When BaTiO3 (perovskite, thermal gap (electron-hole ionisation enthalpy), extrapolated to 0 K) is measured, the band gap is 3.4 eV. Researchers measured Ga2Sn2S5 (orthorhombic) and found that its band gap is 2.14 eV. Researchers measured Nb2O5 (crystalline) and found that its band gap is 3.15 eV. Researchers measured HgI2 (red tetragonal, 300 K) and found that its band gap is 2.1 eV. Researchers measured GaInP2 (lattice-matched to GaAs; varies with ordering) and found that its band gap is 1.86 eV. When SnS2 (indirect, n-type) is measured, the band gap is 2.2 eV. When In2Te3 (α, indirect, optical, 300 K) is measured, the band gap is 1.03 eV. Researchers measured CuCl (F-43m, sphalerite, direct, 4.2 K) and found that its band gap is 3.4 eV. When NaBiO3 is measured, the band gap is 2.53 eV. When CdSe (hexagonal, A valence band) is measured, the band gap is 1.75 eV. Researchers measured CuInSe2 (I-42d, film, chalcopyrite, ion-beam sputtered film) and found that its band gap is 1.03 eV. When GaN (direct) is measured, the band gap is 3.42 eV.